[lab-measured] InAs (highest observed, 300 K): electron mobility = 2 m²/(V s)
[lab-measured] Cd0.23Hg0.77Te (film, 1.8e+17 carriers per cm³, n-type, grown by MBE, 300 K): electron mobility = 1.1 m²/(V s)
[lab-measured] PbSe (highest observed, 300 K): electron mobility = 0.1 m²/(V s)
[lab-measured] Ge (Fd-3m, diamond, highest reported value, Hall, 300 K): electron mobility = 0.38 m²/(V s)
[lab-measured] SiC (P63mc, film, 4H, maximum over temperature, unintentionally doped n-type epilayer, Hall, 50 K): electron mobility = 2 m²/(V s)
[lab-measured] GaSb (highest observed, 300 K): electron mobility = 0.54 m²/(V s)
[lab-measured] InAs (5e+16 carriers per cm³, n-type bulk, rounded value, 298 K): electron mobility = 2 m²/(V s)
[lab-measured] GaAs (low-doped bulk, approximate, 298 K): electron mobility = 0.7 m²/(V s)
[lab-measured] InSb (typical Hall-generator material, resistivity 6e-5 ohm m, Hall): electron mobility = 4 m²/(V s)
[lab-measured] Bi (single-ellipsoid tensor component, tilt ignored, from galvanomagnetic data, along bisectrix, 300 K): electron mobility = 0.08 m²/(V s)
[lab-measured] Te: electron mobility = 0.083 m²/(V s)
[lab-measured] Cd3As2 (4e+18 carriers per cm³, tetragonal, Hall, 78 K): electron mobility = 3.6 m²/(V s)
[lab-measured] PbTe (Fm-3m, NaCl type, 77 K): electron mobility = 3 m²/(V s)
[lab-measured] PbTe (300 K): electron mobility = 0.17 m²/(V s)
[lab-measured] InAs (polycrystal, n-type, 273 K): electron mobility = 1.3 m²/(V s)
[lab-measured] Sn (grey, 298 K): electron mobility = 0.3 m²/(V s)